Values from experiment

Experiment gives PbCl2 (Pnma, cotunnite) a density of 5.8 g/cm³.

Experiment gives RbH (Fm-3m, rock salt) a density of 2.6 g/cm³.

Experiment gives TiO2 (X-ray density) a density of 4.28 g/cm³.

Experiment gives Na(NH4)(PO3)(OH)(H2O)4 (stercorite, triclinic) a density of 1.57 g/cm³.

Experiment gives Be (hexagonal, 293 K) a density of 1.82 g/cm³.

Experiments find that CeC has a density of 7.483 g/cm³.

Experiment gives Na2SO4 (thenardite) a density of 2.66 g/cm³.

Experiment gives Mg(ClO4)2(H2O)6 a density of 1.98 g/cm³.